VCl2(N3S2) (β) by measurement -> unit cell a = 5.7 Å, b = 7.799 Å, c = 7.353 Å
CuCo2S4 (Fd-3m, spinel) by measurement -> unit cell a = 9.482 Å
Cu3Se2 (P-421m, umangite) by measurement -> unit cell a = 6.402 Å, c = 4.279 Å
ZrSi2 (orthorhombic) by measurement -> unit cell b = 14.751 Å
Te (trigonal) by measurement -> unit cell a = 4.451 Å, c = 5.926 Å
LaLuO3 (GdFeO3 type, Pbn21) by measurement -> unit cell a = 5.824 Å, b = 6.009 Å, c = 8.385 Å
Mn2.4Zn0.4Sn0.2O4 (I41/amd, hausmannite type, face-centred tetragonal cell, a' = a*sqrt2; quenched from 1100 C) by measurement -> unit cell a = 8.256 Å
Mn (I-43m, α) by measurement -> unit cell a = 8.914 Å
NaCrSi2O6 (ureyite) by measurement -> unit cell a = 9.56 Å, b = 8.746 Å, c = 5.27 Å
AlO(OH) (boehmite) by measurement -> unit cell a = 12.2 Å, b = 3.69 Å, c = 2.85 Å
Cu3Al (β, disordered bcc, high-temperature phase) by measurement -> unit cell a = 2.95 Å
Ti0.7V0.3C0.5 (fcc) by measurement -> unit cell a = 4.281 Å